[measured] HgO (Pnma, at 589 nm, montroydite, least principal value): refractive index = 2.37
[measured] TiO2 (film, at 800 nm, substrate at 200 C): refractive index = 2.23